Nb3Sn has a bandgap of 0 eV. It is a metal.

The valence and conduction bands of La2SnSe5 are separated by about 1.65 eV.

It takes 0.4 eV to lift an electron across the bandgap of ZnSnSb2.

SnTa3 has a bandgap of 0 eV. It is a metal.